Laboratory data

C (graphite, in the basal plane, 300 K) by measurement -> thermal conductivity 2000 W/(m K)
VC by measurement -> thermal conductivity 24.8 W/(m K)
W (173 K) by measurement -> thermal conductivity 204 W/(m K)
SrF2 (300 K) by measurement -> thermal conductivity 8.3 W/(m K)